Q: What heat capacity has been measured for HgO (red, 298 K)?
A: 10.93 cal/(mol K).